composition, source, hyperfine field [T]
"Fe (dilute impurity in iron host, for Zn)", lab-measured, 19.1
"Fe (dilute impurity in iron host, for Mo)", lab-measured, 25.6
"Sr0.7Nd0.3Fe10.7Co0.3O19 (P63/mmc, powder, magnetoplumbite, 4f1 site, nominal Fe-deficient composition, for Fe, 298 K)", lab-measured, 48.9
"Fe2O3 (α, for Fe, 300 K)", lab-measured, 51.6
"BaFe12O19 (P63/mmc, polycrystal, M-type hexaferrite (magnetoplumbite), 12k site, for Fe, 298 K)", lab-measured, 41.7
"Fe0.89S (pyrrhotite, octahedral Fe2+, 36% component, for Fe, 285 K)", lab-measured, 25.7
"Fe (α, substitutional site, after recoil implantation of 57mFe, for Fe, 30 K)", lab-measured, 33.8
"Y2Fe14B (average over Fe sites, for Fe, 4.2 K)", lab-measured, 34.1